Reported measurements

formula, source, density [g/cm³]
"FeS2 (marcasite, printed as specific gravity)", lab-measured, 4.887
"MnUF6(H2O)3 (C2/c, monoclinic)", lab-measured, 4.41
Tc (hcp), lab-measured, 11.49
Ca4Al2Fe2O10 (brownmillerite), lab-measured, 3.77
ZnSe (Kodak Irtran 4), lab-measured, 5.27
PbSnS3 (orthorhombic), lab-measured, 5.96
"CuO (tenorite, synthetic)", lab-measured, 6.45
"As4S5 (P21/m, uzonite, from X-ray cell)", lab-measured, 3.41
V3N, lab-measured, 5.987
Ti0.9064Cr0.0936 (β (bcc)), lab-measured, 4.725
BaBr2(H2O), lab-measured, 4.18
"Na2Ti(IO3)6 (P63, calculated from X-ray cell)", lab-measured, 4.53
"Al2O3 (R-3c, sapphire)", lab-measured, 3.95
"BaNiS2 (P4/nmm, tetragonal, from cell volume)", lab-measured, 4.93
"SiO2 (amorphous, film, thermal oxide grown at 1000 C)", lab-measured, 2.2
"UN (cubic, 298 K)", lab-measured, 14.3
"S (mineral, from specific gravity)", lab-measured, 2.1
AlO(OH) (diaspore), lab-measured, 3.39
ZrTe5 (Cmcm), lab-measured, 6.102
"KSrBP2O8 (I-42d, X-ray density, 298 K)", lab-measured, 3.1
W (full theoretical density), lab-measured, 19.3
Na2Pd(CN)4(H2O)3 (293 K), lab-measured, 2.025
"NH4MnF3 (Pm-3m, cubic perovskite)", lab-measured, 2.83
"Ca8Al4(Al4Si5)O12(OH)36(H2O)10 (P21/m, vertumnite)", lab-measured, 2.15